Experiment gives La (3d5/2, for La) a core-level binding energy of 835.9 eV.

Experiments find that Se (2p3/2, from valence band top, for Se) has a core-level binding energy of 1433.9 eV.

Experiments find that Ga (3p, for Ga) has a core-level binding energy of 106 eV.

Experiments find that MnMoO4 (powder, 2p3/2, fresh catalyst, for Mn) has a core-level binding energy of 641.56 eV.

Experiments find that Sb2O3 (3d3/2, for Sb) has a core-level binding energy of 539 eV.

Experiment gives SiO2 (O 1s, charge referenced to adventitious C 1s at 284.6 eV, for O) a core-level binding energy of 532.8 eV.

Experiment gives ScF3 (2p3/2, for Sc) a core-level binding energy of 405 eV.

Experiments find that Mg3Si2O5(OH)4 (chrysotile, 1s, C 1s at 284.80 eV, for O, 298 K) has a core-level binding energy of 531.49 eV.

Experiments find that CsCl (4d5/2, for Cs) has a core-level binding energy of 74.7 eV.

Experiments find that MoS2 (monolayer, 2p, P-doped, for S) has a core-level binding energy of 161.9 eV.

Experiments find that PdO (3d5/2, for Pd) has a core-level binding energy of 336.8 eV.

Experiment gives Ni (3p3/2, for Ni) a core-level binding energy of 66 eV.

Experiment gives In2O3 (4s, for In) a core-level binding energy of 124 eV.

Experiments find that SrO (1s, approximate, C 1s = 284.6 eV reference, for O) has a core-level binding energy of 529 eV.

Experiments find that C (diamond, 1s, relative to valence band top, for C) has a core-level binding energy of 283.5 eV.

Experiment gives As (3s, for As) a core-level binding energy of 204.7 eV.

Experiment gives Cr (2s, relative to Fermi level, for Cr) a core-level binding energy of 695.7 eV.

Experiment gives TiO2 (film, O 1s, Ti-O component, sol-gel coating, for O) a core-level binding energy of 530.2 eV.

Experiments find that Mn (2p1/2, for Mn) has a core-level binding energy of 650.6 eV.

Experiments find that TiO2 (2p3/2, for Ti) has a core-level binding energy of 458.6 eV.

Experiment gives FeOOH (amorphous, film, 1s, hydroxyl OH, for O) a core-level binding energy of 531 eV.

Experiments find that Pt0.8Fe0.2 ((111) face, 4f7/2, bulk level, for Pt) has a core-level binding energy of 71.25 eV.

Experiments find that Ti (3s, for Ti) has a core-level binding energy of 58 eV.

Experiments find that C (monolayer, graphene, C 1s, epitaxial graphene on SiC(0001) after Au deposition, for C) has a core-level binding energy of 284.6 eV.

Experiment gives TiO2 (I41/amd, polycrystal, anatase, 2p3/2, Ti4+, nanocrystalline, unsputtered, for Ti) a core-level binding energy of 459.4 eV.

Experiments find that Pr2O3 (O 1s, average of database entries, for O) has a core-level binding energy of 529.2 eV.

Experiment gives Pb0.98Ga0.02Te (4f5/2, for Pb) a core-level binding energy of 142.2 eV.

Experiment gives Ti (2p3/2, for Ti) a core-level binding energy of 454.9 eV.

Experiment gives CdS (film, 4d, for Cd) a core-level binding energy of 11.7 eV.

Experiments find that Ge (3d, for Ge) has a core-level binding energy of 29 eV.

Experiment gives TiN (Ti 2p3/2, for Ti) a core-level binding energy of 454.7 eV.

Experiment gives In (3s, for In) a core-level binding energy of 826.4 eV.